Laboratory data

AgFe2S3 (Pmmn, argentopyrite) by measurement -> density 4.25 g/cm³
Ag (given as specific gravity, 293 K) by measurement -> density 10.5 g/cm³
KClO4 (orthorhombic, printed as specific gravity, 284 K) by measurement -> density 2.524 g/cm³
K2Cd2(SO4)3 (P212121, orthorhombic) by measurement -> density 3.7 g/cm³